- NaCl (migration enthalpy from extrinsic-region slope, approximate, for Na): vacancy migration energy (experimental) 74 kJ/mol